Table 6. Bandgap of some solids
Material	$E_g$ (eV)
antimony selenobromide (SbSeBr)	1.84
Ga₂Se₃ (sphalerite)	1.98
Tl₂SiSe₃	2.1
SnMo₆Se₈	0
zinc aluminum selenide (ZnAl₂Se₄)	3.5
HoMo₆Se₈	0